| Compound | E_g (eV) |
|---|---|
| YNiBC | 0 |
| Cd₁₂Ge₁₇B₈O₅₈ | 4.27 |